Measured properties

[measured] Au (for Au, 873 to 1227 K): activation energy of diffusion = 39 kcal/mol
[measured] U0.902Zr0.098 (for U, 1073 to 1313 K): activation energy of diffusion = 22 kcal/mol
[measured] Ti (β (bcc), self-diffusion, for Ti): activation energy of diffusion = 31 kcal/mol
[measured] Na4Al4Si8O24(H2O)11 (gmelinite, molecular water in zeolite pores, for H2O): activation energy of diffusion = 8.1 kcal/mol
[measured] Ti (Im-3m, β (bcc), low-temperature range of non-Arrhenius data, for P, 1173 to 1523 K): activation energy of diffusion = 24 kcal/mol
[measured] Cu (Fm-3m, fcc, for Cu): activation energy of diffusion = 50 kcal/mol
[measured] Ni (dilute Co tracer, for Co): activation energy of diffusion = 68 kcal/mol